CaSiN2 (orthorhombic) is a wide-gap material. Its band gap is around 4.16 eV. It takes 1.0 eV to lift an electron across the band gap of CaB6.